How wide is the band gap in CdLa2S4? It's 2.6 eV.

What is the band gap of La(OH)SO4? It is 5.18 eV.